Measured properties

[measured] Ni0.94Co0.06As1.86S0.14 (pararammelsbergite, 298 K): unit cell = a = 5.753 Å, b = 5.799 Å, c = 11.407 Å
[measured] Th2NOSb (I4/mmm, (Na0.25Bi0.75)2O2Cl type, oxygen saturated): unit cell = a = 4.041 Å, c = 12.84 Å
[measured] Sr2SnS5 (orthorhombic): unit cell = a = 4.12 Å, b = 15.8 Å, c = 11.54 Å
[measured] Ca3Si6O15(H2O)8 (nekoite): unit cell = a = 7.6 Å, b = 7.32 Å, c = 9.86 Å
[measured] Co(NH3)6Cl2 (K2PtCl6 type): unit cell = a = 10.1 Å
[measured] BiVO4 (monoclinic scheelite): unit cell = a = 5.195 Å, b = 11.7 Å, c = 5.092 Å
[measured] Ca0.979Sr0.021C2O4(H2O) (powder, whewellite): unit cell = a = 6.289 Å, b = 14.576 Å, c = 10.12 Å
[measured] CaLa2S4: unit cell = a = 8.687 Å
[measured] Cu3In5Se9: unit cell = a = 8.47 Å, c = 17.41 Å
[measured] Cs3Bi(NO2)6 (J2_1 or related cubic structure): unit cell = a = 11.21 Å
[measured] C (P63/mmc, graphite, natural specimen, 288 K): unit cell = a = 2.461 Å, c = 6.708 Å
[measured] Fe7Mo6 (hR13, hexagonal axes): unit cell = a = 4.76 Å
[measured] Ba3ZnU2O9 (ordered perovskite): unit cell = a = 8.542 Å
[measured] PrFeSi2 (TbFeSi2 type): unit cell = a = 4.103 Å, b = 17.04 Å, c = 4.016 Å
[measured] ZrMo2 (Fd-3m, MgCu2 type): unit cell = a = 7.581 Å
[measured] Co2Ge (P63/mmc, NiAs type): unit cell = a = 3.92 Å, c = 5 Å
[measured] TbTi2Ga4 (I4/mmm, YbMo2Al4 type): unit cell = a = 6.704 Å, c = 5.478 Å
[measured] NbSe2Br2 (monoclinic): unit cell = a = 6.76 Å, b = 11.53 Å, c = 7.2 Å
[measured] UO2(NO3)2(H2O)6: unit cell = a = 11.42 Å, b = 13.15 Å, c = 8.02 Å
[measured] Rh0.654Ru0.346 (α, annealed at 1700 °C, coexisting with ε): unit cell = a = 3.807 Å
[measured] RbI (Fm-3m, NaCl structure, 300 K): unit cell = a = 7.342 Å
[measured] Mn3Al2Si3O12 (Ia-3d, spessartine (garnet), 298 K): unit cell = a = 11.61 Å
[measured] La3Ni4Ga2 (La3Ni4Ga2 type, monoclinic, gamma = 99.32 deg): unit cell = a = 10.273 Å, b = 8.357 Å, c = 4.225 Å
[measured] TbNiAl0.8In0.2 (powder, 300 K): unit cell = a = 7.13 Å, c = 3.856 Å
[measured] U (γ, high-temperature phase): unit cell = a = 3.525 Å
[measured] Sr(Sr0.5Os0.5)O3 (tetragonal): unit cell = a = 8.32 Å, c = 8.12 Å
[measured] Tl6Ge2Te6 (triclinic): unit cell = b = 9.7 Å
[measured] Ni5(OH)8.9(NO3)1.1 (nickel hydroxynitrate V, green cobalt hydroxybromide type, disordered interlayer, mean composition): unit cell = a = 3.08 Å
[measured] (NH4)2SO4 (K2SO4 type, 298 K): unit cell = a = 7.729 Å, b = 10.56 Å, c = 5.951 Å
[measured] PrCo12B6 (R-3m, SrNi12B6 type, 298 K): unit cell = a = 9.485 Å
[measured] ZnSiAs2 (I-42d, chalcopyrite, 298 K): unit cell = c = 10.866 Å
[measured] ZnMo6Se8 (Chevrel phase, rhombohedral, hexagonal axes): unit cell = a = 9.903 Å, c = 10.712 Å